Q: What bond length has been measured for Rb2PtBr4 (for Pt-Br)?
A: 2.435 Å.

Task: give the experimental result for AgSbS2 (miargyrite, shortest bond, first Sb site, for Sb-S).
Answer: bond length 2.53 Å

Q: What bond length has been measured for YB4 (P4/mbm, UB4 type, shortest metal-boron distance, M-B(1), for Y-B)?
A: 2.729 Å.

Q: What bond length has been measured for K3Cr(O2)4 (shorter of two Cr-O distances, refinement R = 8.5%, for Cr-O)?
A: 1.874 Å.

Task: give the experimental result for Cs2RhCl6 (Fm-3m, powder, (NH4)2PtCl6 type, for Rh-Cl).
Answer: bond length 2.3 Å

Q: What bond length has been measured for Te (α-Se type, within the spiral chain, for Te-Te)?
A: 2.83 Å.

Q: What bond length has been measured for NaAsO2(H2O)4 (for As-O)?
A: 1.79 Å.

Task: give the experimental result for TmN (Fm-3m, NaCl type (B1), for Tm-N).
Answer: bond length 2.4 Å

Task: give the experimental result for BeO (for Be-O).
Answer: bond length 1.656 Å

Task: give the experimental result for Bi2MoO6 (γ (koechlinite), shortest Mo-O in distorted octahedron, for Mo-O).
Answer: bond length 1.75 Å

Task: give the experimental result for N3P3Br6 (Pnma, N(1)-P(2), for N-P).
Answer: bond length 1.588 Å

Q: What bond length has been measured for TiO2 (P42/mnm, rutile, shortest O-O distance in octahedron, for O-O)?
A: 2.525 Å.

Task: give the experimental result for Hf3S4 (Fd-3m, NaCl-type superstructure, Hf(2) site, partly occupied, for Hf-S).
Answer: bond length 2.525 Å

Q: What bond length has been measured for Yb (Im-3m, bcc, high-temperature phase, above 798 C, for Yb-Yb)?
A: 3.85 Å.

Task: give the experimental result for Li2ZrN2 (P-3m1, for Zr-N).
Answer: bond length 2.27 Å

Task: give the experimental result for Na10Be4Si4O17 (P-43m, Be-O(3), one per tetrahedron, for Be-O).
Answer: bond length 1.654 Å